In (extrapolated to 0 K, normal state, 0 K) | measured | elastic constant C13 45.1 GPa
Co (P63/mmc, hcp, 298 K) | measured | elastic constant C13 101.9 GPa
SiO2 (α-cristobalite, 298 K) | measured | elastic constant C13 -4.4 GPa
Mg (hexagonal, 293 K) | measured | elastic constant C13 21.7 GPa